Laboratory data

Task: give the experimental result for RbBr (300 K).
Answer: bulk modulus 14 GPa

Task: give the experimental result for Ag (300 K).
Answer: bulk modulus 101 GPa

Task: give the experimental result for CdS (P63mc, greenockite, adiabatic, 298 K).
Answer: bulk modulus 63 GPa

Q: What bulk modulus has been measured for Dy (P63/mmc, α, hcp, 300 K)?
A: 40 GPa.

Q: What bulk modulus has been measured for CsF (Fm-3m, NaCl structure, adiabatic, 298 K)?
A: 24 GPa.

Q: What bulk modulus has been measured for Zr0.91Y0.18O2.09 (low-temperature limit, yttria-stabilised zirconia)?
A: 192 GPa.

Q: What bulk modulus has been measured for BaTiO3 (cubic perovskite)?
A: 200 GPa.

Q: What bulk modulus has been measured for W (298 K)?
A: 310 GPa.